{"formula": "SO3 (higher-melting of two solid forms)", "source": "measured", "melting point [°C]": 62}